Reported measurements

formula	extinction coefficient (measured)
Au (at 775 nm)	4.316
Hf (at 2384 nm, in the basal plane)	4.65
SiO2 (amorphous, at 4167 nm, glass, from absorption)	0.000107
Al (at 500 nm)	5.56
Fe (at 550 nm)	3.62
Cr (at 633 nm)	4.36
Cr (at 248 nm)	2.01
Cu (film, at 24.8 nm)	0.134
Au (at 4762 nm)	27.6
C (P63/mmc, at 413 nm, graphite, in the basal plane)	1.347
ZrO2 (film, at 500 nm)	0.00016
Cu (at 633 nm)	3.41
ThO2 (film, at 240 nm)	0.005
In2O3 (film, at 500 nm, 2350 A thick film)	0.005
SiO (amorphous, film, at 10000 nm)	1.38
Cr (at 512 nm, 298 K)	4.46
TiO2 (film, at 515 nm, evaporated from Ti, ionized oxygen, absorption only)	0.0011
Fe2O3 (at 589 nm, hematite)	0.27
C (film, at 1500 nm, indicative)	0.085
Al (at 10000 nm, 298 K)	89.8
In0.44Sn0.03O0.53 (amorphous, film, at 1120 nm, 200 nm film, UV-assisted PLD)	0.016
Ba (at 589 nm)	2
Ag (at 633 nm)	3.9
ZnS (at 193 nm, hexagonal, 298 K)	1.3
Cu (film, at 450 nm, evaporated)	2.2
Ge4SbTe5 (amorphous, film, at 650 nm)	1.3
Ni (at 400 nm, 298 K)	2.3709
Ag (at 20.66 nm, 298 K)	0.221
Mn (at 257 nm)	1.186
Au (film, at 600 nm, thick annealed film)	3.5
Sn (at 620 nm, bulk metal)	4.789
PbTe (at 1550 nm)	0.71